SrAl4O7 (α, monoclinic) by measurement -> monoclinic angle β 106.12 °
CaBe2P2O8 (hurlbutite, P21/a setting) by measurement -> monoclinic angle β 89.5 °
Na2Si2O5 (natrosilite) by measurement -> monoclinic angle β 104.12 °
Cu2V2O7 (β (ziesite)) by measurement -> monoclinic angle β 110.25 °
Ba3SnBi6Se13 (monoclinic) by measurement -> monoclinic angle β 90.679 °
Ca2Al(PO4)2OH (bearthite, monoclinic) by measurement -> monoclinic angle β 112.3 °
Rb2As8S13(H2O) by measurement -> monoclinic angle β 98.8 °
KNdP4O12 (α) by measurement -> monoclinic angle β 92.49 °
K0.8Mg0.7Fe1.4Si3.6Al0.4O10(OH)2 (celadonite) by measurement -> monoclinic angle β 100.02 °
Rb3B2P3O11(OH)2 (monoclinic) by measurement -> monoclinic angle β 92.88 °
Nd(OH)2Cl (1s monoclinic) by measurement -> monoclinic angle β 113.25 °
Pr2(OH)4SO4(H2O)2 (powder) by measurement -> monoclinic angle β 90.391 °
As2Se3 by measurement -> monoclinic angle β 90.47 °
Ga2S3 (γ, monoclinic) by measurement -> monoclinic angle β 121.22 °
HCl(H2O)3 (monoclinic) by measurement -> monoclinic angle β 123 °
F (α, below -227.60 C) by measurement -> monoclinic angle β 102.17 °
Na2Ca5(SO4)6(H2O)3 (omongwaite) by measurement -> monoclinic angle β 90.1 °
Pb4(SO4)(CO3)2(OH)2 (leadhillite) by measurement -> monoclinic angle β 90.46 °
Xe2SO3F3AsF6 by measurement -> monoclinic angle β 91.28 °
AgVO3 (β) by measurement -> monoclinic angle β 104.44 °
Gd0.4Tb0.6Ni by measurement -> monoclinic angle β 101.9 °
Cd4SiS6 (monoclinic) by measurement -> monoclinic angle β 110.38 °
Ca2MgAl2(SiO4)(Si2O7)(OH)2(H2O) (pumpellyite-(Mg)) by measurement -> monoclinic angle β 97.41 °
As2S3 (orpiment, monoclinic) by measurement -> monoclinic angle β 90.45 °